| composition | density [g/cm³], experimental |
|---|---|
| CdO (monteponite) | 8.2386 |
| PuSi2 (pycnometric) | 9.12 |
| Sm2S3 | 5.83 |
| Cu(UO2)2(AsO4)2(H2O)8 (metazeunerite) | 3.64 |
| NaAlSiO4 (nepheline, natural mineral, Southeast Tuva) | 2.62 |
| ZnO (zincite, synthetic) | 5.6 |
| B28N (tetragonal, I-tetragonal boron type) | 2.46 |
| K6Pr4(SO4)9(H2O)8 (C2/c, monoclinic, 298 K) | 3.06 |
| Gd | 7.88 |
| GdSi2 | 6.43 |
| Na4P2O7(H2O)10 (specific gravity relative to water) | 1.836 |
| LaF3 | 5.94 |
| MnS (Fm-3m, alabandite, calculated from X-ray cell) | 4.05 |
| CdLa2O2Se2 (tetragonal, calculated from lattice parameters) | 6.256 |
| ICl (approximate, 293 K) | 3.86 |
| ZnS (F-43m, sphalerite, calculated from cell) | 4.096 |
| NaBH4 | 1.1 |
| WO3 (P21/c, γ, monoclinic, distorted ReO3 type, 295 K) | 7.21 |
| SnO2 (P42/mnm, cassiterite, pure material) | 6.99 |
| Cu2CoGeS4 (tetragonal, X-ray density) | 4.37 |
| WSe2 | 9 |
| MoTe2 (powder, hexagonal, theoretical density from lattice constants) | 7.78 |
| Ni (whisker) | 8.9 |
| EuO (cubic, theoretical density) | 8.16 |
| Si3N4 (whisker, given as specific gravity) | 3.2 |
| CrB | 6.17 |
| Cs2Pt(CN)4(H2O) (P61) | 3.67 |
| CuInSe2 (chalcopyrite) | 5.65 |
| ZnCO3 (smithsonite) | 4.37 |
| Co(NH3)5(NCS)(NCS)2 (cubic) | 1.63 |
| Br2 (orthorhombic, 0 K) | 4.2 |
| CaBr2 (orthorhombic, C35 type) | 3.354 |